Laboratory data

Nd (double hexagonal) by measurement -> magnetic order antiferromagnetic
BiFeO3 (perovskite, G-type with incommensurate spin cycloid, at room temperature) by measurement -> magnetic order antiferromagnetic
NaFeGe2O6 (powder, incommensurate helical modulation of antiferromagnetically coupled pairs) by measurement -> magnetic order antiferromagnetic
MnCO3 (canted, weak ferromagnet) by measurement -> magnetic order antiferromagnetic
Co (Im-3m, film, bcc) by measurement -> magnetic order ferromagnetic
KCoF3 (G-type) by measurement -> magnetic order antiferromagnetic
Fe2O3 (R-3c, hematite, below Morin transition) by measurement -> magnetic order antiferromagnetic
DyIrSi3 (incommensurate modulated) by measurement -> magnetic order antiferromagnetic
Pb(Ni0.96Mg0.04)2V2O8 (powder, impurity-induced order) by measurement -> magnetic order antiferromagnetic
Fe3Sn (P63/mmc, D0_19) by measurement -> magnetic order ferromagnetic
Ni2.15Mn0.70Cr0.15Ga (polycrystal, L1_0 martensite) by measurement -> magnetic order ferromagnetic
FeRh (Pm-3m, CsCl type, first-order transition to ferromagnetic near 350 K on heating) by measurement -> magnetic order antiferromagnetic
Gd0.24Cu0.76 (amorphous, film) by measurement -> magnetic order ferromagnetic
MnS (β) by measurement -> magnetic order antiferromagnetic
Ba3Co2Fe24O41 (Z-type) by measurement -> magnetic order ferrimagnetic
BiFeO3 (G-type, incommensurate, weak canting) by measurement -> magnetic order antiferromagnetic
Ti9Fe2Ru18B8 by measurement -> magnetic order ferromagnetic
ScMn6Ge6 by measurement -> magnetic order antiferromagnetic
Pt0.9894Co0.0106 (polycrystal) by measurement -> magnetic order ferromagnetic
TbCoO3 (Pnma, GdFeO3 type, canted, mixed A-type and G-type) by measurement -> magnetic order antiferromagnetic
ErSb (ferromagnetic {111} sheets, alternately aligned) by measurement -> magnetic order antiferromagnetic
HoPd2Sn (Fm-3m, L2_1 (Heusler)) by measurement -> magnetic order antiferromagnetic
Fe1.67Ge (partially filled B8_2 type) by measurement -> magnetic order ferromagnetic
Co2VO4 (Fd-3m, spinel) by measurement -> magnetic order ferrimagnetic
NpAl2 by measurement -> magnetic order ferromagnetic
La1.2Sr1.8Mn2O7 (n = 2 bilayer layered perovskite) by measurement -> magnetic order ferromagnetic
NaFeGe2O6 (C2/c, powder, pyroxene, incommensurate, helical modulation in a-c plane) by measurement -> magnetic order antiferromagnetic
SrFe12O19 (M-type hexaferrite) by measurement -> magnetic order ferrimagnetic
Pr1.91Ce0.09CuO4 (oxygen content 4-y) by measurement -> magnetic order antiferromagnetic
CuBr2(H2O)2 by measurement -> magnetic order antiferromagnetic
Ho (at low temperature) by measurement -> magnetic order ferromagnetic
NiS (NiAs type) by measurement -> magnetic order antiferromagnetic